{"formula": "Al2O3 (R-3c, α (corundum), along c)", "source": "measured", "Vickers hardness [GPa]": 19.03}
{"formula": "MgAl2O4 (Fd-3m, ceramic, spinel, spark plasma sintered at 1350 C)", "source": "measured", "Vickers hardness [GPa]": 16.7}
{"formula": "CuGe2P3 (F-43m, E1, F-43m)", "source": "measured", "Vickers hardness [GPa]": 8.5}
{"formula": "Al2O3", "source": "measured", "Vickers hardness [GPa]": 21}
{"formula": "CaSO4(H2O)2 (gypsum)", "source": "measured", "Vickers hardness [GPa]": 0.36}
{"formula": "B (R-3m, α (rhombohedral))", "source": "measured", "Vickers hardness [GPa]": 42}
{"formula": "MgAl2O4 (ceramic, spinel, approximate, HV10 (10 kgf load), fine-grained)", "source": "measured", "Vickers hardness [GPa]": 15}
{"formula": "TiN0.50 (Fm-3m, B1 (NaCl), 300 K)", "source": "measured", "Vickers hardness [GPa]": 23}
{"formula": "MgO (polycrystal, approximate, 0.05-0.1 kg load, 1173 K)", "source": "measured", "Vickers hardness [GPa]": 1.1}
{"formula": "VB2 (hexagonal)", "source": "measured", "Vickers hardness [GPa]": 21.2}
{"formula": "BAs (cubic)", "source": "measured", "Vickers hardness [GPa]": 22}
{"formula": "InAs (polycrystal, undoped, load 50 gf, 298 K)", "source": "measured", "Vickers hardness [GPa]": 3.5}
{"formula": "Si3N4 (ceramic, α and β mixture, HIP with sintering aids, 1 kg load, 15 s, 293 K)", "source": "measured", "Vickers hardness [GPa]": 24}
{"formula": "Ti (film, arc-sprayed coating, deposited in argon)", "source": "measured", "Vickers hardness [GPa]": 3}
{"formula": "Nb (673 K)", "source": "measured", "Vickers hardness [GPa]": 1.2753}
{"formula": "WC (hexagonal, approximate, 1300 K)", "source": "measured", "Vickers hardness [GPa]": 12}
{"formula": "Fe", "source": "measured", "Vickers hardness [GPa]": 1.5}
{"formula": "ZrO2 (polycrystal)", "source": "measured", "Vickers hardness [GPa]": 12}
{"formula": "(ZrO2)0.97(Y2O3)0.03 (ceramic, tetragonal, 98.9% dense, grain size 0.53 um, traces of cubic phase)", "source": "measured", "Vickers hardness [GPa]": 11}
{"formula": "Si3N4 (ceramic, commercial roll ceramic, HC Starck N3214, 298 K)", "source": "measured", "Vickers hardness [GPa]": 15.1}
{"formula": "Cu (HV5, 99.99% purity, after 10 dilatometer heating cycles)", "source": "measured", "Vickers hardness [GPa]": 0.39}
{"formula": "B4C (ceramic, micro-hardness)", "source": "measured", "Vickers hardness [GPa]": 35}
{"formula": "Al2O3 (ceramic, grain size 3 um)", "source": "measured", "Vickers hardness [GPa]": 20.8}
{"formula": "ZrO2 (P42/nmc, ceramic, tetragonal, 50 kg load, >88% tetragonal at polished surface, rest mainly monoclinic)", "source": "measured", "Vickers hardness [GPa]": 11.7}